{"formula": "NH4V(SO4)2(H2O)12 (for V, 90 K)", "source": "lab-measured", "effective paramagnetic moment [μB]": 2.78}
{"formula": "YbC2 (for Yb, 293 K)", "source": "lab-measured", "effective paramagnetic moment [μB]": 3.69}
{"formula": "Er (hcp, for Er)", "source": "lab-measured", "effective paramagnetic moment [μB]": 9.8}
{"formula": "CeRh4Sb8Sn4 (Im-3, filled skutterudite, for Ce, 100 to 200 K)", "source": "lab-measured", "effective paramagnetic moment [μB]": 2.53}
{"formula": "TbCo2Ge2 (I4/mmm, powder, ThCr2Si2 type, for Tb)", "source": "lab-measured", "effective paramagnetic moment [μB]": 9.27}
{"formula": "UCu2Si2 (I4/mmm, ThCr2Si2 type, for U)", "source": "lab-measured", "effective paramagnetic moment [μB]": 2.7}
{"formula": "K2Mn(CN)6 (for Mn)", "source": "lab-measured", "effective paramagnetic moment [μB]": 3.94}
{"formula": "Yb2Se3 (for Yb, 90 to 293 K)", "source": "lab-measured", "effective paramagnetic moment [μB]": 4.75}
{"formula": "Gd5Rh3 (for Gd)", "source": "lab-measured", "effective paramagnetic moment [μB]": 7.98}
{"formula": "Ni0.9086Cu0.0584Si0.0330 (fcc, modified Curie-Weiss fit with Pauli term, for Ni)", "source": "lab-measured", "effective paramagnetic moment [μB]": 1.339}
{"formula": "CaMnF6 (R-3, powder, LiSbF6 type, for Mn)", "source": "lab-measured", "effective paramagnetic moment [μB]": 3.87}
{"formula": "MnAs0.9P0.1 (P63/mmc, NiAs type, high-spin state, above structural transition, for Mn)", "source": "lab-measured", "effective paramagnetic moment [μB]": 4.87}